Values from experiment

By experiment, one obtains for KReF6 (tetragonal, KNbF6 type) a unit cell of a = 5.04 Å, c = 10.09 Å.

By experiment, one obtains for K3Sb5O14 (approximate, orthorhombic) a unit cell of a = 24.2 Å, b = 7.2 Å, c = 7.3 Å.

Measurements on Al2(PO4)(VO4)(H2O)8 (schoderite) yield a unit cell of a = 16.26 Å, b = 30.59 Å, c = 12.56 Å.

Measurements on UO2F2 (R-3m) yield a unit cell of a = 4.21 Å, c = 15.72 Å.

Measurements on NdOF (R-3m, rhombohedral, hexagonal axes) yield a unit cell of a = 3.95 Å, c = 19.7 Å.

Measurements on Ba0.875Sr0.125MnO3 (R-3m, 9R) yield a unit cell of a = 5.64 Å, c = 20.9 Å.

By experiment, one obtains for Ca(UO2)4(AsO4)2(OH)4(H2O)6 (arsenuranylite) a unit cell of a = 15.4 Å, b = 17.4 Å, c = 13.77 Å.

Measurements on Ni3.3Te2 (monoclinic) yield a unit cell of a = 7.54 Å, b = 3.8 Å, c = 6.09 Å.